Measured properties

PdO (P42/mmc, tetragonal, 1968 measurement) by measurement -> unit cell a = 3.043 Å, c = 5.337 Å